compound, source, unit cell
Fe2Si2O6 (orthoferrosilite), lab-measured, "a = 18.43 Å, b = 9.06 Å, c = 5.26 Å"
"NdTi2Al20 (Fd-3m, CeCr2Al20 type)", lab-measured, a = 14.77 Å
Pb5(Si0.5Ge0.5O4)(PO4)2 (apatite), lab-measured, "a = 9.81 Å, c = 7.3 Å"
"Sn16.8Zn7.2P22Br8 (Pm-3n, clathrate type-I)", lab-measured, a = 10.725 Å
"CeO2 (Fm-3m, powder, fluorite, calcined at 900 °C)", lab-measured, a = 5.412 Å
"YAs (Fm-3m, NaCl structure)", lab-measured, a = 5.796 Å
"La0.35Pr0.35Ca0.3MnO3 (film, tetragonally distorted perovskite, perovskite subcell (a/2), strained 300 nm film on LaAlO3)", lab-measured, a = 3.848 Å
"Mg14(PO4)6(PO3OH)2(OH)6 (P63mc, phosphoellenbergerite)", lab-measured, "a = 12.467 Å, c = 5.044 Å"
"MoNi4 (I4/m, D1a)", lab-measured, "a = 5.72 Å, c = 3.56 Å"
RbEu(SO4)2(H2O)4 (powder), lab-measured, "a = 6.543 Å, b = 18.926 Å, c = 8.697 Å"
"RbNbWO6 (powder, tetragonal pyrochlore-type, 298 K)", lab-measured, "a = 10.36 Å, c = 10.379 Å"
Bi2Sr2Ca2Cu3O10, lab-measured, "a = 5.411 Å, b = 5.409 Å, c = 37.082 Å"
Zn3(VO4)2, lab-measured, "a = 6.088 Å, b = 11.489 Å, c = 8.28 Å"
Mg(HSO4)2 (P2_1/n setting), lab-measured, "a = 7.299 Å, b = 8.273 Å, c = 4.94 Å"
Na3YSi6O15 (Ibmm setting), lab-measured, "a = 10.468 Å, b = 15.246 Å, c = 8.385 Å"
Mg(OH)2 (P-3m1), lab-measured, "a = 3.143 Å, c = 4.766 Å"